Measured properties

composition	saturation moment per atom (measured) [μB]
UIr (PbBi type, monoclinic, along [10-1])	0.25
CoFe2O4 (spinel, flux-grown bulk crystal, partially inverse spinel, 10 K)	0.521
Co2MnSn (low temperature compared to Tc)	1.24
Zn0.5Ge0.5NiFeO4 (spinel, 298 K)	0.143